Reported measurements

Experiments find that MoS2 (P63/mmc, 2H, in the basal plane, 298 K) has an electronic permittivity of 15.

Experiments find that GaN (P63mc, wurtzite, in the basal plane, 300 K) has an electronic permittivity of 5.4.